Measured properties

In the laboratory, Mg (P63/mmc, hcp, 293 K) shows a heat capacity of 24.91 J/(mol K).